Take the band gap of CdCr2S4 to be 1.6 eV.

For Ba2Cr4GeSe10, the band gap is approximately 0.64 eV.